Measured properties

Na2B5O8(OH)(H2O) (P21/c, at 589 nm, biringuccite, least principal value) | experimental | refractive index 1.496
NH4F (solid, long-wavelength limit, n infinity) | experimental | refractive index 1.312
SiO2 (amorphous, film, CVD from SiCl2H2+N2O at 900 C, contains Cl) | experimental | refractive index 1.46
ZnO (at 532 nm) | experimental | refractive index 1.9
NaNO3 (at 578 nm, along c, 298 K) | experimental | refractive index 1.3363
ZnO (white pigment) | experimental | refractive index 2.05
Al2SiO5 (at 589 nm, kyanite, natural mineral, middle principal value) | experimental | refractive index 1.72
Ba0.25Sr0.75Nb2O6 (at 633 nm, tetragonal, in the basal plane) | experimental | refractive index 2.312
RbCoF3 (at 589 nm) | experimental | refractive index 1.511
RbFe(SO4)2(H2O)12 (at 718 nm, alum, relative to air, 280 to 293 K) | experimental | refractive index 1.477
P (at 589 nm, uniaxial form, second listing, along c) | experimental | refractive index 3.2
PbCO3 (Pnma, at 589 nm, cerussite, middle principal value) | experimental | refractive index 2.077